S
Band gap: 2.6 eV

NiTa₃S₆
Band gap: 0 eV

CrTa₃S₆
Band gap: 0 eV

Cs₂Hg₃S₄
Band gap: 2.81 eV